Q: What refractive index has been measured for ZnS (mean over 5-16 um)?
A: 2.2.

Task: give the experimental result for NH4NO3 (Pmmn, at 668 nm, orthorhombic, stable -18 to 32 C, least principal value).
Answer: refractive index 1.411

Task: give the experimental result for ZnS (F-43m, at 2000 nm, sphalerite).
Answer: refractive index 2.2633

Q: What refractive index has been measured for SnO2 (P42/mnm, at 589 nm, cassiterite, single listed value)?
A: 2.

Task: give the experimental result for SiC (at 589 nm, α, mean for alpha-type, along c).
Answer: refractive index 2.691

Q: What refractive index has been measured for LiNbO3 (in the basal plane)?
A: 2.29.

Task: give the experimental result for Cd3Sc2(GeO4)3 (at 589 nm).
Answer: refractive index 1.974

Task: give the experimental result for CaSO4(H2O)2 (C2/c, at 589 nm, gypsum, coarse-grained natural sample, least principal value).
Answer: refractive index 1.519

Task: give the experimental result for CsI (long-wavelength limit, n infinity; eightfold-coordinated structure).
Answer: refractive index 1.743

Q: What refractive index has been measured for Pb2CO3Cl2 (P4/mbm, at 589 nm, phosgenite, along c)?
A: 2.1446.

Task: give the experimental result for CaCO3 (Pnma, at 687 nm, aragonite, least principal value).
Answer: refractive index 1.5273

Q: What refractive index has been measured for KAl2(AlSi3O10)(OH)2 (C2/c, at 589 nm, muscovite, middle principal value)?
A: 1.596.

Q: What refractive index has been measured for BN (at 589.3 nm, cubic)?
A: 2.117.

Q: What refractive index has been measured for CaB3O3(OH)5(H2O)4 (at 589 nm, inyoite, middle principal value)?
A: 1.51.

Q: What refractive index has been measured for AgGaS2 (long-wavelength electronic limit n_inf, extrapolated, along c)?
A: 2.355.

Task: give the experimental result for Ca10(PO4)6(OH)2 (P21/c, at 589 nm, monoclinic hydroxyapatite, converted from chlorapatite in steam, 0.4 wt% residual Cl, twinned, in the basal plane).
Answer: refractive index 1.651

Task: give the experimental result for KH2AsO4 (ordinary index, in the basal plane).
Answer: refractive index 1.57

Task: give the experimental result for CaV6O16(H2O)9 (at 589 nm, metahewettite, middle principal value).
Answer: refractive index 2.1

Q: What refractive index has been measured for Ag2SO4 (at 589 nm, greatest principal value, 298 K)?
A: 1.7852.

Q: What refractive index has been measured for Cu(ClO4)2(H2O)6 (at 589 nm, least principal value)?
A: 1.495.

Q: What refractive index has been measured for AlH(UO2)(PO4)(OH)3(H2O)4 (at 589 nm, ranunculite, least principal value)?
A: 1.643.

Task: give the experimental result for MgSO4(H2O)7 (at 361 nm, least principal value, 293 K).
Answer: refractive index 1.4492

Q: What refractive index has been measured for SmCl3(H2O)6 (at 589.3 nm, monoclinic, greatest principal value)?
A: 1.573.

Task: give the experimental result for K2CrO4 (Pnma, at 589 nm, tarapacaite, middle principal value).
Answer: refractive index 1.722